Reported measurements

| composition | Seebeck coefficient [μV/K], measured |
|---|---|
| Cr (absolute, converted from Cr-constantan thermocouple data, 293 K) | 15.5 |
| Pt (150 K) | 1.32 |
| HfN | -2.96 |
| Pt (573 K) | -10.9 |
| Os (1500 K) | -8.5 |
| Cr (300 K) | 14 |
| Ru (orientation average, 273 K) | -1.5 |
| Tl5Te3 (320 K) | 18 |
| Mn (older Pb reference scale, 200 K) | -8.5 |
| Hf (300 K) | 5.5 |
| Co2TiAl (full-Heusler, 350 K) | -56 |
| Ir (1500 K) | -5.7 |
| (Pb0.7Ca2Co0.3O3)(CoO2)1.62 (misfit layered, 298 K) | 165 |
| Os (older Pb reference scale, 150 K) | -3.8 |
| Tl9BiTe6 (I4/mcm, polycrystal, 5e+19 carriers per cm³, p-type, 300 K) | 185 |
| Mg2Si0.4Sn0.6 (polycrystal, 1.7e+20 carriers per cm³, n-type, Sb-doped, Mg excess, 298 K) | -132 |
| InSb (7e+13 carriers per cm³, n-type, high purity, 160 K) | -600 |
| Sc1.37S2 (298 K) | 10 |
| Cu5LuSe4 (8.7e+19 carriers per cm³, hexagonal) | 206 |
| SnSe (polycrystal, 1.5e+17 carriers per cm³, n-type, 2% Sb-doped, sintered nanostructured, 300 K) | -377.1 |
| Au3Cu (ordered, 298 K) | -1.6 |
| Mg2Si0.3Sn0.7 (1.7e+20 carriers per cm³, n-type, Sb-doped (y = 0.01), 298 K) | -158 |
| InAs0.9P0.1 (polycrystal, n-type, carriers 5e16 to 5e17 per cm3, 773 K) | -260 |
| Y5Si3 | -14 |